{"formula": "Si3N4 (amorphous, film, pyrolytic film deposited at 850 C, NH3/SiH4 = 100, measured N/Si 1.31)", "source": "measured", "refractive index": 2}
{"formula": "BaCO3 (at 589 nm, greatest principal value)", "source": "measured", "refractive index": 1.677}
{"formula": "Ag (film, at 436 nm, 15 nm thick film)", "source": "measured", "refractive index": 0.27}
{"formula": "Fe2Al4O3(SiO3)5 (at 589 nm, greatest principal value)", "source": "measured", "refractive index": 1.574}
{"formula": "KMgCl3(H2O)6 (Pnna, at 589 nm, carnallite, greatest principal value)", "source": "measured", "refractive index": 1.494}
{"formula": "Ca5(PO4)3Cl (at 589 nm, chlorapatite, along c)", "source": "measured", "refractive index": 1.666}
{"formula": "CaCO3 (at 687 nm, calcite, in the basal plane)", "source": "measured", "refractive index": 1.65}
{"formula": "Al2(PO4)F2(OH)(H2O)7 (Fddd, at 589 nm, fluellite, natural, Pleystein, middle principal value)", "source": "measured", "refractive index": 1.495}
{"formula": "NaBe4SbO7 (P63mc, at 687 nm, swedenborgite, in the basal plane)", "source": "measured", "refractive index": 1.7684}
{"formula": "Na0.2Ca0.8Al1.8Si2.2O8 (at 589 nm, plagioclase (bytownite), low temperature modification, middle principal value)", "source": "measured", "refractive index": 1.5729}
{"formula": "RbH2PO4 (at 589 nm, along c)", "source": "measured", "refractive index": 1.4791}
{"formula": "Be3Al2Si6O18 (at 589 nm, beryl, natural crystal, in the basal plane)", "source": "measured", "refractive index": 1.5719}
{"formula": "PbF2 (film, at 571.1 nm)", "source": "measured", "refractive index": 1.771}
{"formula": "KAlSi3O8 (at 589 nm, adularia, middle principal value)", "source": "measured", "refractive index": 1.523}
{"formula": "NaAlSi2O6 (polycrystal, jadeite, gemmological refractometer value)", "source": "measured", "refractive index": 1.66}
{"formula": "FeOHSO4(H2O)2 (at 589 nm, least principal value)", "source": "measured", "refractive index": 1.588}
{"formula": "SiO2 (amorphous, at 794.763 nm, fused quartz, 291 K)", "source": "measured", "refractive index": 1.4534}
{"formula": "NaF (at 656 nm, villiaumite)", "source": "measured", "refractive index": 1.3246}
{"formula": "Na0.8Ca0.2Al1.2Si2.8O8 (at 589 nm, low-temperature plagioclase (oligoclase), least principal value)", "source": "measured", "refractive index": 1.538}
{"formula": "H0.5Al0.5(UO2)2(AsO4)2(H2O)20 (at 589 nm, arsenuranospathite I, greatest principal value)", "source": "measured", "refractive index": 1.542}
{"formula": "Na2Ca5(SO4)6(H2O)3 (at 589 nm, omongwaite, least principal value)", "source": "measured", "refractive index": 1.556}
{"formula": "Ca3Al2O6(H2O)11 (at 589 nm, along c)", "source": "measured", "refractive index": 1.51}
{"formula": "CsCr(SO4)2(H2O)12 (at 589 nm, 298 K)", "source": "measured", "refractive index": 1.481}
{"formula": "NiSi2 (film, at 1549.8 nm, polycrystalline film)", "source": "measured", "refractive index": 2.507}